According to lab measurements, Ta2O5 (ζ, tetragonal, high-temperature) has a unit cell of a = 3.8 Å.

In the laboratory, LiGaS2 shows a unit cell of b = 7.863 Å.

In the laboratory, KH2AlF6(H2O)2 (Pa-3) shows a unit cell of a = 8.646 Å.

In the laboratory, NiSbS (ullmannite (F0_1)) shows a unit cell of a = 5.9 Å.

In the laboratory, CaAl4 (I4/mmm, D1_3) shows a unit cell of a = 4.353 Å, c = 11.07 Å.

According to lab measurements, CuPbTeO5(H2O) (andychristyite, triclinic) has a unit cell of a = 5.322 Å, b = 7.098 Å, c = 7.511 Å.

According to lab measurements, In2S3 (I41/amd, β, tetragonal) has a unit cell of a = 7.618 Å.

According to lab measurements, HoIr (Pm-3m, CsCl type) has a unit cell of a = 3.383 Å.

According to lab measurements, TiMn1.85V0.15 (Laves phase) has a unit cell of a = 4.795 Å, c = 7.875 Å.

According to lab measurements, Pu5Si3 (I4/mcm, W5Si3 type) has a unit cell of a = 11.409 Å, c = 5.448 Å.

In the laboratory, Fe3O4 (Fd-3m, inverse spinel, 130 K) shows a unit cell of a = 8.386 Å.

According to lab measurements, Pt12Si5 (P4/n, Pt12Si5 type) has a unit cell of a = 13.395 Å, c = 5.54 Å.

According to lab measurements, Eu2Sr6Na2(PO4)6F2 (P63/m, apatite) has a unit cell of a = 9.62 Å, c = 7.142 Å.

According to lab measurements, TlTe (I4/mcm) has a unit cell of a = 12.961 Å, c = 6.18 Å.

According to lab measurements, Tb2O2S (hexagonal) has a unit cell of a = 3.825 Å, c = 6.626 Å.

According to lab measurements, SrRuO3 has a unit cell of a = 5.57 Å.